- Mg0.4Fe0.5Ca0.1SiO3 (mean Si-O distance in the silicate tetrahedra, for Si-O): bond length (measured) 1.6 Å
- Ba1.14Mo8O16 (triclinic, Mo(2)-O(2), distorted clusters, for Mo-O): bond length (measured) 2.1 Å
- YCl3(H2O)6 (P2/c, shortest of three Y-O distances, for Y-O): bond length (measured) 2.3 Å
- RuP2 (Pnnm, marcasite/loellingite type, four of the six cation-anion bonds, for Ru-P, 298 K): bond length (measured) 2.4 Å